Experimental results

| formula | unit cell, measured |
|---|---|
| CsTh2(PO4)3 (monoclinic) | a = 17.73 Å, b = 6.88 Å, c = 8.17 Å |
| SrZr0.97Er0.01Yb0.02O2.985 (ceramic, orthorhombic perovskite) | a = 5.82 Å, b = 8.21 Å, c = 5.8 Å |
| CuTe (CuTe type) | a = 3.16 Å, b = 4.08 Å, c = 6.93 Å |
| Gd3Sc2Ga3O12 (Ia-3d, garnet) | a = 12.56 Å |
| U5Ge3 (P63/mcm, Mn5Si3 type) | a = 8.56 Å |
| CaO (face-centred cubic) | a = 4.8 Å |
| La11Ni4Ge6 (La11Ni4Ge6 type) | a = 18.64 Å, b = 4.38 Å, c = 14.19 Å |
| ErNiGe3 (SmNiGe3 type) | a = 21.4 Å, b = 4.03 Å, c = 4.03 Å |
| TlFe2S3 (picotpaulite) | a = 5.4 Å, b = 10.72 Å, c = 9.04 Å |
| ErFe11TiC (I4/mmm, ThMn12 type) | a = 8.56 Å, c = 4.79 Å |
| SrCl2(H2O)6 (J1_3 type) | a = 7.93 Å |
| (NH4)0.5Mn1.25(H2O)2BP2O8(H2O)0.5 (hexagonal) | a = 9.51 Å, c = 15.71 Å |
| BaPrCoNbO6 (I4/mmm, rock-salt-ordered double perovskite) | a = 5.68 Å, c = 8.06 Å |
| KMnF3 (monoclinic, distorted perovskite, pseudocubic perovskite cell, 78 K) | a = 4.17 Å |
| SrMo0.5Ni0.5O3 (perovskite, cubic, above 230 C) | a = 7.88 Å |
| Mn0.98Cu0.02CoGe (P63/mmc, polycrystal, Ni2In type, annealed melt-spun ribbon, 298 K) | a = 4.08 Å, c = 5.32 Å |
| Nd2(SO4)3(H2O)8 (monoclinic) | a = 13.66 Å, b = 6.84 Å, c = 18.43 Å |
| Ti5P3 (Mn5Si3 type, Ti-rich) | a = 7.22 Å, c = 5.08 Å |
| SrRbP3O9(H2O)4 | a = 9.16 Å, b = 15.32 Å, c = 8.18 Å |
| Th2Ag (I4/mcm, CuAl2 type) | a = 7.56 Å, c = 5.84 Å |
| Cu1.57Bi4.57S8 (pavonite homologue N=3) | a = 13.21 Å, b = 4.03 Å, c = 14.09 Å |
| CuPb4(SO4)O2(OH)4(H2O) (elyite) | b = 11.53 Å |
| Cs0.7Ti1.825O4 (powder, lepidocrocite-related layer structure, body-centered orthorhombic) | a = 3.84 Å, b = 17.2 Å, c = 2.96 Å |
| UGeSe (I4/mmm, UGeTe type) | a = 3.93 Å, c = 16.97 Å |
| Na4SnBe2Si6O16(OH)4 (sorensenite) | a = 18.58 Å, b = 7.45 Å, c = 12.05 Å |
| TiC (face-centred cubic) | a = 4.31 Å |
| NiSn(SO4)3 (powder, rhombohedral) | a = 8.23 Å, c = 22.57 Å |
| TbB6 (cubic) | a = 4.11 Å |
| Ge (cubic) | a = 5.66 Å |
| Ir2Y (Fd-3m, C15 Cu2Mg type) | a = 7.52 Å |
| HoAu2Si2 (I4/mmm, powder, ThCr2Si2 type) | a = 4.22 Å, c = 10.12 Å |
| CaGd2Mn2Ge3O12 (Ia-3d, powder, garnet) | a = 12.55 Å |